Measured properties

| composition | unit cell, measured |
|---|---|
| Gd2Fe14B (tetragonal) | a = 8.78 Å, c = 12.075 Å |
| SOCl2 | a = 8.837 Å, b = 5.803 Å, c = 7.586 Å |
| Cu3SbSe4 (I-42m, permingeatite, natural mineral, minor As on Sb site) | a = 5.631 Å, c = 11.23 Å |
| ZnNH4PO4 (tridymite-like, monoclinic) | a = 8.96 Å, b = 5.438 Å, c = 8.781 Å |
| Ca(Ca0.5Re0.5)O3 (perovskite type, orthorhombic) | a = 5.67 Å, b = 8.05 Å, c = 5.78 Å |
| SmTiO3 (GdFeO3 type, Pbnm setting) | a = 5.465 Å, b = 5.671 Å, c = 7.729 Å |
| ThC (Fm-3m, B1 (NaCl)) | a = 5.342 Å |
| Ba0.67Zr2.66Sc1.34O8 (hollandite, monoclinic, unique axis c) | a = 10.706 Å, b = 10.234 Å, c = 3.17 Å |